Reported measurements

[measured] LiI (at 589 nm, cubic, 298 K): refractive index = 1.955
[measured] Si (at 1550 nm, approximate value): refractive index = 3.5
[measured] ZnCO3 (R-3c, at 589 nm, smithsonite, natural, about 1 wt% Fe, Mg, Ca oxides, in the basal plane): refractive index = 1.848
[measured] Na2Ca(CO3)2 (at 589 nm, nyerereite, natural, K-bearing, middle principal value): refractive index = 1.5333
[measured] Al2O3 (R-3c, at 5348 nm, α (sapphire)): refractive index = 1.6
[measured] AlN (at 600 nm, in the basal plane, 300 K): refractive index = 2.159
[measured] Cs2SO4 (at 656 nm, least principal value): refractive index = 1.5573
[measured] GaP (polycrystal, at 1030 nm, Se- or Te-doped, n~1e18 cm-3, 300 K): refractive index = 3.11